Researchers measured Al2PO4(OH)3 (augelite) and found that its monoclinic angle β is 112.25 °.

When AgFeP2O7 (NaFeP2O7 (II) type) is measured, the monoclinic angle β is 111.86 °.

Researchers measured CaFeSi2O6 (hedenbergite, diopside type) and found that its monoclinic angle β is 104.33 °.

Researchers measured Ca2Al2.60Fe0.40Si3O12(OH) (epidote) and found that its monoclinic angle β is 115.45 °.